Reported measurements

## Nd (for Nd-Nd, 298 K)
Experimental results
bond length: 3.7 Å

## ZnTe (F-43m, zincblende, for Zn-Te)
Experimental results
bond length: 2.6 Å